Measured properties

According to lab measurements, GaAs (directional geometric average mass) has a hole mass of 0.52 m_e.